Experimental results

NH4BF4 was studied experimentally, and its bulk modulus equals 15.7 GPa.
Nb2AsC (MAX phase) was studied experimentally, and its bulk modulus equals 224 GPa.